Values from experiment

When Cs2CuBr4 (Pnma) is measured, the Néel temperature is 1.4 K.

When EuFeO3 (Fe sublattice ordering) is measured, the Néel temperature is 664 K.

When Li5OsO6 (C2/m) is measured, the Néel temperature is 40 K.

When GdAg (Pm-3m, polycrystal, CsCl type, 0.1% La-140 substituted on Gd sites) is measured, the Néel temperature is 132 K.

Researchers measured Pd0.5Mn0.5 and found that its Néel temperature is 780 K.

When NiO (cubic) is measured, the Néel temperature is 525 K.

When UPd2Si2 (I4/mmm, ThCr2Si2 type, onset of incommensurate antiferromagnetic order; commensurate type-I below 108 K) is measured, the Néel temperature is 135 K.

Researchers measured FeSn2 (tetragonal) and found that its Néel temperature is 384 K.